Experimental results

| composition | unit cell, lab-measured |
|---|---|
| LaCO3F (powder, bastnäsite, 423 K) | a = 7.199 Å, c = 9.844 Å |
| NiSi (orthorhombic) | c = 5.695 Å |
| Ca2MnAlO5 (brownmillerite, I2mb setting) | a = 5.23 Å, b = 14.953 Å, c = 5.463 Å |
| Sm3Si3Al3O12N2 (P321, powder, U-phase, nominal composition, slightly variable) | a = 7.925 Å, c = 4.859 Å |